## Se (monoclinic, red)
Experimental results
density: 4.47 g/cm³

## Ca2(BN2)Cl (orthorhombic, from X-ray cell)
Experimental results
density: 2.5 g/cm³